Researchers measured Ba3Cr2ReO9 (P63/mmc, hexagonal BaTiO3 type) and found that its unit cell is a = 5.7 Å, c = 13.8 Å.